Reported measurements

When Ti (β, for N) is measured, the activation energy of diffusion is 1.4657 eV.

Researchers measured Si (for Sb, 1368 to 1653 K) and found that its activation energy of diffusion is 3.95 eV.

When ZnS (hexagonal, 0.5 atm S2 vapor, 45 deg from c axis, may have partly transformed to zinc blende, for S, 973 to 1164 K) is measured, the activation energy of diffusion is 3.4 eV.

When Si (negative-vacancy component, scales with n/ni, for Sb) is measured, the activation energy of diffusion is 4.08 eV.

When Ge (interstitial solute, for Li) is measured, the activation energy of diffusion is 0.46 eV.

When Fe76.3Al23.7 (DO3, B2, A2, for Fe) is measured, the activation energy of diffusion is 2.44 eV.

Researchers measured Si (interstitial, for Pd, 975 to 1593 K) and found that its activation energy of diffusion is 0.22 eV.

Researchers measured LiNbO3 (y-cut, x-propagating waveguide, perpendicular to surface, for Ti, in the basal plane) and found that its activation energy of diffusion is 2.41 eV.

Researchers measured Zr (α, for C, 873 to 1073 K) and found that its activation energy of diffusion is 1.3313 eV.

When SiO2 (amorphous, film, Ga2O3 vapor source, H2+N2+H2O ambient, for Ga) is measured, the activation energy of diffusion is 4.17 eV.

When NiCr2O4 (spinel, for Cr) is measured, the activation energy of diffusion is 4.33 eV.

When PbS (p-type, 1e18 cm-3 excess S, for S, 773 to 1023 K) is measured, the activation energy of diffusion is 1.22 eV.

When Fe (for Cu) is measured, the activation energy of diffusion is 2.9 eV.

Researchers measured Fe (dilute, for S, 1184 to 1665 K) and found that its activation energy of diffusion is 2.3053 eV.

When Pb0.93In0.07 (for Ag) is measured, the activation energy of diffusion is 0.56 eV.

When Si (intrinsic, neutral plus positive vacancy terms, for Ga) is measured, the activation energy of diffusion is 3.7 eV.